Reported measurements

When NiS (for Ni, in the basal plane, 998 to 1153 K) is measured, the activation energy of diffusion is 1.11 eV.
When SiC (for Al, 2073 to 2673 K) is measured, the activation energy of diffusion is 6.1 eV.